By experiment, one obtains for Rh (Fm-3m, fcc) a unit cell of a = 3.78 Å.

By experiment, one obtains for Cd44Al88Si104O384(H2O)138 (Fd-3, zeolite X, partially dehydrated) a unit cell of a = 24.818 Å.

By experiment, one obtains for BiCrO3 (perovskite, triclinic cell, angles near 90 deg) a unit cell of a = 3.9 Å, b = 3.87 Å, c = 3.9 Å.

By experiment, one obtains for H2Se (Fm-3m, cubic, C1 type) a unit cell of a = 6.03 Å.

Measurements on Ge (Fd-3m, diamond cubic, high purity) yield a unit cell of a = 5.658 Å.

Measurements on MoSi2 (tetragonal) yield a unit cell of a = 3.2 Å, c = 7.85 Å.

By experiment, one obtains for Li (4.2 K) a unit cell of a = 3.491 Å.

Measurements on LaCo5 yield a unit cell of a = 5.105 Å, c = 3.966 Å.